Values from experiment

Ca4(Si3O7)(OH)4F2 (zeophyllite) by measurement -> unit cell a = 9.34 Å, b = 9.34 Å, c = 13.2 Å
SrBi2Ta1.6W0.4O9 (ceramic, sintered at 1150 C) by measurement -> unit cell a = 5.485 Å, b = 5.463 Å, c = 25.07 Å
Ni3P (I-4, Cr3P type) by measurement -> unit cell a = 8.92 Å, c = 4.39 Å
NSSb2F11 (121.5 K) by measurement -> unit cell a = 8.191 Å, b = 11.76 Å, c = 9.935 Å
PbAs2S4 (sartorite) by measurement -> unit cell a = 19.62 Å, b = 7.89 Å, c = 4.19 Å
Nd0.044Y0.956Ca4O(BO3)3 by measurement -> unit cell a = 8.076 Å, b = 16.02 Å, c = 3.527 Å
Si (Fd-3m, precipitate in Al alloy) by measurement -> unit cell a = 5.431 Å
PbF2 (PbCl2 type (C23)) by measurement -> unit cell a = 6.44 Å, b = 3.899 Å, c = 7.651 Å
Ag3Pb10Sb11S28 (owyheeite, orthorhombic) by measurement -> unit cell a = 22.82 Å, b = 27.2 Å, c = 8.19 Å
Ag8GeS6 (α, orthorhombic) by measurement -> unit cell b = 7.513 Å
C70 (fcc, high-temperature phase, above 67 C) by measurement -> unit cell a = 15.01 Å
Th2Al (I4/mcm, 83 K) by measurement -> unit cell a = 7.608 Å, c = 5.839 Å
Cs2TiBr6 (Fm-3m, powder, K2PtCl6 type) by measurement -> unit cell a = 10.57 Å
KAl3(SO4)2(OH)6 (alunite, rhombohedral) by measurement -> unit cell a = 6.982 Å, c = 17.32 Å
K2NH(SO3)2 by measurement -> unit cell a = 12.43 Å, b = 7.458 Å, c = 7.175 Å
DyCo5.5Ga6.5 (I4/mmm, ThMn12 type) by measurement -> unit cell a = 8.434 Å, c = 5.072 Å
U2Co3Al (P63/mmc, MgZn2 type) by measurement -> unit cell a = 5.12 Å, c = 7.693 Å
CsZnF3 (P63/mmc, 6H) by measurement -> unit cell a = 6.09 Å, c = 14.67 Å
FeS2 (marcasite) by measurement -> unit cell a = 4.445 Å, b = 5.425 Å, c = 3.388 Å
Na3P6N11 (P213) by measurement -> unit cell a = 10.112 Å
La0.75Zn0.25FeO3 (powder, orthorhombic perovskite) by measurement -> unit cell a = 5.566 Å, b = 7.853 Å, c = 5.553 Å
MgGeN2 (wurtzite-related) by measurement -> unit cell a = 5.494 Å, b = 6.611 Å, c = 5.166 Å
SiO2 (P41212, keatite) by measurement -> unit cell a = 7.46 Å, c = 8.6 Å
LiAlSiO4 (S1_3 type) by measurement -> unit cell a = 13.53 Å, c = 9.04 Å
Gd3Ga5O12 by measurement -> unit cell a = 12.377 Å
LaNdO1.75S (trigonal) by measurement -> unit cell a = 4.052 Å, c = 6.958 Å
GaP (300 K) by measurement -> unit cell a = 5.44 Å
Nd2BaCu3O7 (orthorhombic Nd213, high-temperature modification, subcell value, true c is doubled; in air, oxygen content approximate, 1273 K) by measurement -> unit cell c = 11.734 Å
AgI (α) by measurement -> unit cell a = 5.063 Å
Dy2O2SO4 (powder, orthorhombic) by measurement -> unit cell a = 4.152 Å
Al3(PO4)2(OH)3(H2O)5 (wavellite, orthorhombic) by measurement -> unit cell a = 9.621 Å, b = 17.363 Å, c = 6.994 Å
Y3Al5O12 (cubic garnet) by measurement -> unit cell a = 12.01 Å